According to lab measurements, SrO (Fm-3m, NaCl type, direct gap at X point, 2 K) has a smallest direct gap of 5.79 eV. In the laboratory, AlAs (4 K) shows a smallest direct gap of 3.05 eV.